Values from experiment

Measurements on W (373 K) yield a thermal conductivity of 1.63 W/(cm K).

Measurements on NiTi (martensite, typical value for wire) yield a thermal conductivity of 0.14 W/(cm K).

By experiment, one obtains for SiC (P63mc, 6H, doped about 1e17 cm-3, 300 K) a thermal conductivity of 4.9 W/(cm K).

Measurements on TiO2 (P42/mnm, rutile, recommended value, 99.997% pure, along c, 70 K) yield a thermal conductivity of 0.35 W/(cm K).